Reported measurements

As measured, Al is found to have a vacancy formation energy of 0.74 eV.

As measured, Na is found to have a vacancy formation energy of 0.354 eV.

As measured, W is found to have a vacancy formation energy of 3.5 eV.

As measured, Cu is found to have a vacancy formation energy of 1.15 eV.